Reported measurements

compound	formation enthalpy (experimental) [kcal/mol]
Al18B4O33 (298 K)	-4236.5
Ti5Si3 (298 K)	-138.5